[measured] CeFeSi (P4/nmm, PbFCl type, for Fe-Si): bond length = 2.349 Å
[measured] La0.65Sr0.35MnO3 (rhombohedral perovskite, shortest distance from mixed La/Sr site to O, for La-O): bond length = 2.524 Å
[measured] ZnS (P63mc, wurtzite, for Zn-S): bond length = 2.35 Å
[measured] La (β, fcc, for La-La): bond length = 3.745 Å
[measured] Pm (P63/mmc, α-La type, for Pm-Pm): bond length = 3.62 Å
[measured] Au (polycrystal, foil, for Au-Au): bond length = 2.875 Å
[measured] KI (for K-I): bond length = 3.55 Å
[measured] Nb3Cl5O2 (Pnnm, Nb1-Cl5, for Nb-Cl, 295 K): bond length = 2.455 Å
[measured] HgS (sphalerite, for Hg-S): bond length = 2.53 Å
[measured] Na2S (antifluorite, for Na-S): bond length = 2.83 Å
[measured] CoS2 (Pa-3, pyrite, for Co-S): bond length = 2.315 Å
[measured] KMgF3 (12-coordinated K site, for K-F): bond length = 2.809 Å
[measured] Ti2O3 (R-3c, corundum type, shorter of two Ti-O distances, for Ti-O, 296 K): bond length = 2.024 Å
[measured] RbMnF4 (medium equatorial bond, first Mn site, for Mn-F, 9.6 K): bond length = 1.96 Å
[measured] EuNbO3 (I4/mcm, tetragonal perovskite, for Nb-O): bond length = 2.013 Å
[measured] PdPS (Pbcn, PdPS type, orthorhombic, for Pd-S): bond length = 2.36 Å
[measured] Mo65Ge35 (amorphous, from Ge edge, for Ge-Mo, 298 K): bond length = 2.58 Å
[measured] Al2O3 (R-3c, corundum, mean M-O distance, six-coordinate metal, for Al-O): bond length = 1.91 Å
[measured] Mg3V2O8 (mean metal-anion distance, for Mg-O): bond length = 2.095 Å
[measured] SiO2 (low α-quartz, mean Si-O distance, for Si-O): bond length = 1.605 Å
[measured] PtBr2 (four-coordinate metal, for Pt-Br): bond length = 2.48 Å
[measured] SiO2 (for Si-O): bond length = 1.62 Å
[measured] (NH4)2Zn(NH3)2(CrO4)2 (O not bound to Zn, for Cr-O): bond length = 1.65 Å
[measured] Pu5Ru3 (I4/mcm, W5Si3 type, shortest, for Ru-Ru): bond length = 2.86 Å